Experimental results

Al2O3 (ceramic, at 1 kHz, 99.9 wt% alumina ceramic) was studied experimentally, and its static permittivity equals 9.9.

RbCl0.25Br0.75 (298 K) was studied experimentally, and its static permittivity equals 5.08.

As measured, TiO2 (P42/mnm, rutile) is found to have a static permittivity of 113.

As measured, Ba2Ti9O20 (ceramic, microwave, about 4 GHz, single-phase) is found to have a static permittivity of 39.8.

As measured, Al2SiO4F2 (topaz, colourless, along c) is found to have a static permittivity of 6.44.

BeO (ceramic, at 10 GHz, 99.5% beryllia) was studied experimentally, and its static permittivity equals 6.6.

As measured, Ca0.3Li0.35Sm0.35TiO3 (ceramic, microwave frequency) is found to have a static permittivity of 114.

Ba4SrTa4O15 (ceramic, at microwave frequencies) was studied experimentally, and its static permittivity equals 32.9.

As measured, NH4Cl (solid, at 100 MHz, 298 K) is found to have a static permittivity of 7.

As measured, KNbO3 (along c, 298 K) is found to have a static permittivity of 35.

CuCl (at 1 kHz, 298 K) was studied experimentally, and its static permittivity equals 9.8.

Ba2Ti9O20 (ceramic, at 4 GHz, 81.8 mol% TiO2) was studied experimentally, and its static permittivity equals 39.8.